## Os (enthalpy of atomisation at 298 K, from standard state, 298 K)
Experimental results
cohesive energy: 787 kJ/mol